Reported measurements

Researchers measured RbOs2O6 (β-pyrochlore) and found that its unit cell is a = 10.114 Å.